Values from experiment

In (tetragonal, calorimetric, 0 K) | measured | Debye temperature 108 K
Ni (from elastic constants, T to 0 K, elastic) | measured | Debye temperature 476 K
C60 (solid C60 (fullerite)) | measured | Debye temperature 70 K
GaP (cubic) | measured | Debye temperature 460 K
Si | measured | Debye temperature 640 K
CsBr (from measurements near half the Debye temperature) | measured | Debye temperature 125 K
Be (P63/mmc, α, A3) | measured | Debye temperature 1000 K
GaAs (F-43m, zincblende, referred to 0 K, elastic, 0 K) | measured | Debye temperature 345 K
KBr (calorimetric) | measured | Debye temperature 180 K
LuB12 | measured | Debye temperature 856 K
Ni3Al (diffraction) | measured | Debye temperature 360 K
MoS2 (measured at about half the Debye temperature) | measured | Debye temperature 290 K
ZnO (P63mc, wurtzite, Hill average of single-crystal elastic constants, elastic, 298 K) | measured | Debye temperature 419.1 K
VSi2 (film, alloy film, from parallel-resistor fit to resistivity curve, resistivity) | measured | Debye temperature 550 K
KBr0.22I0.78 (Fm-3m, rock salt, from room-temperature elastic constants, Hill average, elastic, 300 K) | measured | Debye temperature 136.4 K
Tc (P63/mmc, hcp) | measured | Debye temperature 454 K